Reported measurements

Np2C3 (for Np, 77 K) | measured | hyperfine field 240 T
La2Fe14B (mean over Fe sites, for Fe, 4.2 K) | measured | hyperfine field 34 T
NiRh2O4 (spinel, Ni2+ at tetrahedral site, positive sign, for Ni) | measured | hyperfine field 2.5 T
Dy (for Dy, 1.4 K) | measured | hyperfine field 573 T
FeOOH (akaganeite, for Fe, 4.2 K) | measured | hyperfine field 49 T
Li0.36Zn0.2Ni0.08Fe2.36O4 (Fd-3m, spinel, tetrahedral A site, for Fe) | measured | hyperfine field 38 T
GdMn2 (for Gd) | measured | hyperfine field 27 T
Fe2O3 (powder, hematite, mineral phase in soil sample, for Fe, 298 K) | measured | hyperfine field 51 T
Fe2Si4O10(OH)2 (ferripyrophyllite, octahedral M2 site, at unspecified low temperature, for Fe) | measured | hyperfine field 52 T
Fe3Sn2 (monoclinic, mean over sites, for Fe, 298 K) | measured | hyperfine field 20 T
Fe (dilute impurity in iron host, for Xe) | measured | hyperfine field 160 T
EuNi2As2 (saturation value, for Eu) | measured | hyperfine field 36 T